{"formula": "Pd (at STP)", "source": "lab-measured", "density [g/cm³]": 12}
{"formula": "SiO2 (tridymite (orthorhombic))", "source": "lab-measured", "density [g/cm³]": 2.3}